LiCoO2 (R-3m, layered) | measured | unit cell a = 2.82 Å, c = 14.06 Å
La0.64Ce1.02Pr0.09Nd0.25(CO3)3(H2O)4 (calkinsite, natural mineral, P2_122_1 setting) | measured | unit cell a = 9.57 Å, b = 12.65 Å, c = 8.94 Å
Ge (fcc) | measured | unit cell a = 5.66 Å
Yb6V4W2O21 (Fd-3m, cubic) | measured | unit cell a = 10.09 Å
CuFe2O4 | measured | unit cell a = 8.22 Å, c = 8.7 Å
Sr(Sn0.25Pb0.75)3 (Pm-3m, Cu3Au type) | measured | unit cell a = 4.95 Å
Ru0.392Rh0.608 (ε, annealed at 1700 °C, coexisting with α phase) | measured | unit cell a = 2.71 Å, c = 4.32 Å
TiNi (Pm-3m, B2) | measured | unit cell a = 3.01 Å
PtF4 (orthorhombic) | measured | unit cell a = 9.61 Å, b = 9.28 Å, c = 5.71 Å
Sn0.375Pt0.625O2 (powder, orthorhombic CaCl2 type) | measured | unit cell a = 4.57 Å, b = 4.62 Å, c = 3.17 Å
Ti0.88Sn0.12 (P63/mmc, αTi, cph (Mg type)) | measured | unit cell a = 2.96 Å, c = 4.75 Å
MgGa1.2Fe0.8O4 (Fd-3m, polycrystal, spinel, quenched) | measured | unit cell a = 8.3 Å
Mo9O26 (monoclinic) | measured | unit cell a = 16.75 Å, b = 4.03 Å, c = 14.45 Å
MnU3O10 (powder, hexagonal pseudo-cell (subcell), hydrothermal synthesis) | measured | unit cell a = 3.73 Å, c = 4.12 Å
Bi2Fe4O9 (orthorhombic) | measured | unit cell a = 7.96 Å, b = 8.44 Å, c = 5.99 Å
NiAs (hexagonal) | measured | unit cell a = 3.62 Å, c = 5.05 Å
Co (Im-3m, bcc) | measured | unit cell a = 2.83 Å
Pd (cF4) | measured | unit cell a = 3.89 Å
GdCo3 (R-3m, PuNi3 type) | measured | unit cell a = 5.04 Å, c = 24.52 Å
KNbO3 (tetragonal perovskite) | measured | unit cell a = 4 Å, c = 4.06 Å
OsSb2 (loellingite) | measured | unit cell b = 6.69 Å
CuHgSBr (orthorhombic, 203 K) | measured | unit cell a = 10.01 Å, b = 18.27 Å, c = 4.12 Å
Cr2S3 (α (hP20)) | measured | unit cell a = 5.94 Å, c = 11.19 Å
Tm (P63/mmc, polycrystal, hcp, 293 K) | measured | unit cell a = 3.54 Å, c = 5.56 Å